Laboratory data

## Fe (dilute impurity in iron host, for Cr)
Experimental results
hyperfine field: 6.6 T

## Pr2Fe17 (R-3m, Th2Zn17 type, 18h site, second of two inequivalent sextets, for Fe, 85 K)
Experimental results
hyperfine field: 26.3 T

## Y2Fe17 (P63/mmc, Th2Ni17 type, 6g site, averaged over subspectra, for Fe, 85 K)
Experimental results
hyperfine field: 31.9 T

## FeSn (P6/mmm, B35, saturation value, first group of sextets, for Fe)
Experimental results
hyperfine field: 17 T

## Fe0.64Al0.16Si0.2 (powder, bcc disordered, mean of distribution, mechanically alloyed 12 h, nanocrystalline, for Fe)
Experimental results
hyperfine field: 14.8 T

## Fe2O3 (powder, hematite, airborne particles, for Fe)
Experimental results
hyperfine field: 51.8 T

## PrNi (at dilute 144Pm impurity nuclei, low temperature, for Pm)
Experimental results
hyperfine field: 185 T

## Fe2Si4O10(OH)2 (ferripyrophyllite, 2M monoclinic, octahedral M2 site, for Fe, 4.2 K)
Experimental results
hyperfine field: 51.8 T

## Y1.5Gd1.5Al0.2Cr0.2Fe4.6O12 (Ia-3d, powder, garnet, octahedral (a) site, for Fe, 298 K)
Experimental results
hyperfine field: 48.4 T

## Fe (dilute impurity in iron host, for Sr)
Experimental results
hyperfine field: 10 T

## Fe3Al (DO3, D site, for Fe, 300 K)
Experimental results
hyperfine field: 29.9 T

## Fe2.988O4 (powder, magnetite, tetrahedral Fe3+ site, cation-deficient, for Fe, 573 K)
Experimental results
hyperfine field: 41.8 T